| compound | linear thermal expansion coefficient [10⁻⁶/K], experimental |
|---|---|
| Al2O3 (corundum, along c, 298 K) | 5.8 |
| GaP (300 K) | 4.6 |